According to lab measurements, Dy (to basal plane ferromagnet) has a Curie temperature of 87 K.
According to lab measurements, Nd3Fe27.0V2.0H4.0 (C2/m, powder) has a Curie temperature of 554 K.
In the laboratory, Sm2Co7B3 (P6/mmm) shows a Curie temperature of 400 K.
According to lab measurements, (Rh0.05Pd0.95)0.99Fe0.01 (Fm-3m, fcc) has a Curie temperature of 39 K.
In the laboratory, Mn48Ni42In10 (Fm-3m, polycrystal, L2_1 austenite, austenite phase, melt-spun ribbon, nominal composition) shows a Curie temperature of 312 K.
According to lab measurements, TmFe10V2 has a Curie temperature of 496 K.
According to lab measurements, EuO (non-stoichiometric, oxygen-deficient, approximate) has a Curie temperature of 70 K.
In the laboratory, Ba2MgReO6 (Fm-3m, double perovskite) shows a Curie temperature of 21 K.